Measured properties

composition	linear thermal expansion coefficient (lab-measured) [10⁻⁶/K]
Pb0.884Cd0.116Te (Fm-3m, powder, rocksalt, 300 K)	20.7
Cr5Si3 (tetragonal)	14.2
Co3O4 (spinel)	9.3
Nb	7.2
GdCrO3 (perovskite, mean, room temperature to 900 C, 298 to 1173 K)	7
BeO (ceramic, 3-7% porosity, 1673 K)	9.5
Pd (600 K)	13.1
Ga2O3 (β, below room temperature, relative to room temperature, along [001])	4.2
U0.80Pu0.20O2 (same for Pu fraction 0.10-0.30, 1000 K)	10.5
Fe (100 K)	5.7
Si3N4 (β, 273 to 1273 K)	3.2
Si (film, polysilicon, random grains)	2.8